{"formula": "CeAl2 (Fd-3m, C15, tentative, possible Kondo system)", "source": "experimental", "magnetic order": "antiferromagnetic"}